Laboratory data

When USb (Fm-3m, NaCl type, 298 K) is measured, the resistivity is 357 μΩ cm.
When Zn (300 K) is measured, the resistivity is 6.14 μΩ cm.
When Tc (hcp) is measured, the resistivity is 14 μΩ cm.
Researchers measured TiN (film, LPCVD at 750 °C, hot wall reactor) and found that its resistivity is 47 μΩ cm.
Researchers measured Mg (commercially pure metal, 293 K) and found that its resistivity is 4.2 μΩ cm.
Researchers measured Pb (99.73+% purity, 298 K) and found that its resistivity is 20.7 μΩ cm.
When Cu0.140Ni0.860 (15 wt% Cu, 400 K) is measured, the resistivity is 31.38 μΩ cm.
Researchers measured Li (Im-3m, bcc, 293 K) and found that its resistivity is 9.28 μΩ cm.